Laboratory data

InP (zincblende, 300 K) | measured | longitudinal speed of sound 5.1 km/s